Reported measurements

Experiments find that W (for W) has an activation energy of diffusion of 5.5 eV.
Experiment gives CdTe (at P(Cd, c.s.), for In, 873 to 1173 K) an activation energy of diffusion of 1.1 eV.
Experiments find that SiC (for Al, 2073 to 2523 K) has an activation energy of diffusion of 4.9 eV.
Experiments find that Co (self-diffusion, 99.9+% Co, for Co) has an activation energy of diffusion of 2.9 eV.
Experiments find that NaCl (for Ag, 849 to 999 K) has an activation energy of diffusion of 2 eV.
Experiment gives Fe (γ, fcc, for Fe) an activation energy of diffusion of 2.8 eV.
Experiments find that InSb (for Zn, 663 to 785 K) has an activation energy of diffusion of 0.86 eV.
Experiment gives AgCl (Fm-3m, NaCl type, for Cl, 573 to 673 K) an activation energy of diffusion of 1.6 eV.
Experiment gives HgSe (for Sb, 813 to 903 K) an activation energy of diffusion of 0.85 eV.
Experiments find that Fe (γ (fcc), for Fe) has an activation energy of diffusion of 2.9 eV.
Experiments find that GaAs (for Cu, 373 to 773 K) has an activation energy of diffusion of 0.53 eV.
Experiments find that Al (lattice diffusion, for Fe) has an activation energy of diffusion of 2.7 eV.
Experiments find that Si (interstitial diffusion, intrinsic Si, average of two measurements, for Co) has an activation energy of diffusion of 0.53 eV.
Experiment gives Ca5(PO4)3F (apatite, for Pb, in the basal plane, 873 to 1473 K) an activation energy of diffusion of 2.4 eV.
Experiments find that Zr (low H concentration, for H) has an activation energy of diffusion of 0.5 eV.
Experiments find that SiC (α, n-type, for Al, 2223 to 2673 K) has an activation energy of diffusion of 6.1 eV.